Reported measurements

Experiment gives CsCl a unit cell of a = 4.12 Å.
Experiment gives CoBr2 (P-3m1, CdI2 type) a unit cell of c = 6.13 Å.
Experiments find that LiPN2 (I-42d) has a unit cell of a = 4.58 Å, c = 7.12 Å.
Experiments find that SmTe (Fm-3m, cubic) has a unit cell of a = 6.59 Å.
Experiment gives Ge (Fd-3m, diamond, 1113 K) a unit cell of a = 5.68 Å.
Experiments find that KAl11O17 (D5_6) has a unit cell of a = 5.59 Å, c = 22.72 Å.
Experiments find that KFeO2 has a unit cell of a = 5.62 Å, b = 11.25 Å, c = 15.87 Å.
Experiment gives NH4CsZnCl4 (orthorhombic) a unit cell of a = 9.77 Å, b = 7.36 Å, c = 12.94 Å.
Experiment gives Ni2PSn (Ni2PSn type) a unit cell of a = 12.81 Å.
Experiments find that CeC2 (C11 type) has a unit cell of a = 3.88 Å, c = 6.49 Å.
Experiment gives MgAl2O4 (spinel) a unit cell of a = 8.08 Å.
Experiment gives Mn0.6Mg0.4Fe2O4 (ceramic) a unit cell of a = 8.39 Å.